{"formula": "Ni (near 273 K (temperature printed as 237 K))", "source": "experimental", "resistivity [μΩ cm]": 6.14}
{"formula": "Al (conductivity, conductor-grade aluminium)", "source": "experimental", "resistivity [μΩ cm]": 2.78}
{"formula": "TiN (fcc)", "source": "experimental", "resistivity [μΩ cm]": 11.1}
{"formula": "Pd (electrical conductivity, 373 K)", "source": "experimental", "resistivity [μΩ cm]": 14}
{"formula": "Fe0.912Si0.088 (4.6% Si by weight)", "source": "experimental", "resistivity [μΩ cm]": 63}
{"formula": "SmBa2Cu3O7 (film, at 48 GHz, oxygen 7-δ, near optimal doping, in the basal plane, 100 K)", "source": "experimental", "resistivity [μΩ cm]": 300}
{"formula": "WSi2 (film, cosputtered alloy, sintered at 1000 C)", "source": "experimental", "resistivity [μΩ cm]": 70}
{"formula": "Ag (1173 K)", "source": "experimental", "resistivity [μΩ cm]": 7.6}
{"formula": "Cd (conductivity, 298 K)", "source": "experimental", "resistivity [μΩ cm]": 7.25}
{"formula": "Nb (electrical conductivity)", "source": "experimental", "resistivity [μΩ cm]": 12.5}
{"formula": "Fe0.938Si0.062 (3.2 wt% Si, 298 K)", "source": "experimental", "resistivity [μΩ cm]": 48}
{"formula": "Ca (293 K)", "source": "experimental", "resistivity [μΩ cm]": 3.43}
{"formula": "Hf (α, 293 K)", "source": "experimental", "resistivity [μΩ cm]": 32.1}
{"formula": "Mg (P63/mmc, hcp, 293 K)", "source": "experimental", "resistivity [μΩ cm]": 4.35}
{"formula": "Ga (orthorhombic, along b, 293 K)", "source": "experimental", "resistivity [μΩ cm]": 8.1}
{"formula": "Sn (90 K)", "source": "experimental", "resistivity [μΩ cm]": 3.4}
{"formula": "Ti (polycrystal, 573.2 K)", "source": "experimental", "resistivity [μΩ cm]": 90}
{"formula": "C36Cs (conductivity, graphite intercalation compound, in the basal plane, 300 K)", "source": "experimental", "resistivity [μΩ cm]": 8.33}
{"formula": "TiSi2 (rhombic)", "source": "experimental", "resistivity [μΩ cm]": 27}
{"formula": "Fe (listed as dc conductivity, 298 K)", "source": "experimental", "resistivity [μΩ cm]": 9.71}
{"formula": "TiB2 (1.5 cm crystal, 16.5 and 90 deg to growth axis, 298 K)", "source": "experimental", "resistivity [μΩ cm]": 6.7}
{"formula": "UGa3 (Pm-3m, AuCu3 type, 300 K)", "source": "experimental", "resistivity [μΩ cm]": 130}
{"formula": "U (293 K)", "source": "experimental", "resistivity [μΩ cm]": 32.3}
{"formula": "Pt (ideal resistivity, 295 K)", "source": "experimental", "resistivity [μΩ cm]": 10.42}
{"formula": "Pt (273 K)", "source": "experimental", "resistivity [μΩ cm]": 9.59}
{"formula": "Al65Cu22Ru13 (icosahedral quasicrystal, 300 K)", "source": "experimental", "resistivity [μΩ cm]": 2595}
{"formula": "Cu (film, electroplated, 100 um thick, 298 K)", "source": "experimental", "resistivity [μΩ cm]": 1.74}
{"formula": "Fe0.492Co0.486V0.022", "source": "experimental", "resistivity [μΩ cm]": 28}
{"formula": "Ni0.49Fe0.51 (50 wt% Ni, Deltamax)", "source": "experimental", "resistivity [μΩ cm]": 40}
{"formula": "TaC0.45 (β (hexagonal Ta2C))", "source": "experimental", "resistivity [μΩ cm]": 136}
{"formula": "Mo (electrical conductivity, 293 K)", "source": "experimental", "resistivity [μΩ cm]": 5}
{"formula": "Cu (commercial purity, electrolytic (ETP), 298 K)", "source": "experimental", "resistivity [μΩ cm]": 1.7}